Values from experiment

[measured] Cd(N3)2 (298 K): formation enthalpy = 108 kcal/mol
[measured] MnCl2: formation enthalpy = -112.6 kcal/mol
[measured] BaI2 (298 K): formation enthalpy = -144.5 kcal/mol
[measured] UOF2(H2O) (298 K): formation enthalpy = -420.9 kcal/mol
[measured] AgI: formation enthalpy = -13.8 kcal/mol
[measured] CuCl2 (298 K): formation enthalpy = -51.6 kcal/mol
[measured] Rb2UO4 (298 K): formation enthalpy = -452 kcal/mol
[measured] Ti2O3 (Cr2O3 type, 298 K): formation enthalpy = -375.5 kcal/mol
[measured] RbHS (298 K): formation enthalpy = -62.4 kcal/mol
[measured] FeS (NiAs type, 298 K): formation enthalpy = -22.72 kcal/mol
[measured] Ca(ClO4)2 (298 K): formation enthalpy = -176.09 kcal/mol
[measured] UO3(H2O) (298 K): formation enthalpy = -367.5 kcal/mol